Values from experiment

formula & method & volume thermal expansion coefficient [10⁻⁶/K] \\
\hline
MgSiO3 (perovskite, 77 to 298 K) & experiment & 14.5 \\
RbBr (89 to 194 K) & experiment & 97 \\
CsF (298 K) & experiment & 105 \\
Bi (273 to 373 K) & experiment & 39.48 \\